{"formula": "LiAlSi2O6 (spodumene, longest pair in AlO6 octahedron, for Al-O)", "source": "lab-measured", "bond length [Å]": 1.997}
{"formula": "Ti3AlC (Pm-3m, perovskite, for Ti-Ti)", "source": "lab-measured", "bond length [Å]": 2.94}
{"formula": "Zr (α (hcp), for Zr-Zr)", "source": "lab-measured", "bond length [Å]": 3.166}
{"formula": "K2Cr3O9 (Cr(IV), octahedral, for Cr-O)", "source": "lab-measured", "bond length [Å]": 1.97}